Reported measurements

In the laboratory, C (Fd-3m, diamond, Raman line, TO and LO degenerate at zone centre) shows a zone-centre TO phonon of 1332.9 cm⁻¹.
According to lab measurements, LiH (table mostly at 300 K) has a zone-centre TO phonon of 584 cm⁻¹.
In the laboratory, C (Fd-3m, diamond) shows a zone-centre TO phonon of 1331 cm⁻¹.
According to lab measurements, CsCl (Pm-3m, CsCl structure, 78 K) has a zone-centre TO phonon of 106 cm⁻¹.
In the laboratory, AgCl (table mostly at 300 K) shows a zone-centre TO phonon of 101 cm⁻¹.
According to lab measurements, GaN (film, cubic, film on GaAs) has a zone-centre TO phonon of 560 cm⁻¹.
According to lab measurements, Ca0.74Sr0.26F2 (Fm-3m, fluorite) has a zone-centre TO phonon of 244 cm⁻¹.
According to lab measurements, LiF (main oscillator of two-oscillator fit, 1060 K) has a zone-centre TO phonon of 271 cm⁻¹.
In the laboratory, Ga0.496In0.504P (film, InP-like mode, disorder-activated, spontaneously ordered alloy, 298 K) shows a zone-centre TO phonon of 330 cm⁻¹.
In the laboratory, SiC (F-43m, 3C, strain-free) shows a zone-centre TO phonon of 796.1 cm⁻¹.
In the laboratory, ZnS (P63mc, wurtzite, A1) shows a zone-centre TO phonon of 273 cm⁻¹.
According to lab measurements, InN (P63mc, wurtzite, E1) has a zone-centre TO phonon of 472 cm⁻¹.
According to lab measurements, CdS0.54Se0.46 (E1, lower of two modes, in the basal plane) has a zone-centre TO phonon of 179 cm⁻¹.
According to lab measurements, AgF has a zone-centre TO phonon of 170 cm⁻¹.
In the laboratory, Si (Fd-3m, diamond, Raman phonon, 300 K) shows a zone-centre TO phonon of 508 cm⁻¹.
In the laboratory, NaI (Fm-3m, film, NaCl structure, 290 K) shows a zone-centre TO phonon of 115.2 cm⁻¹.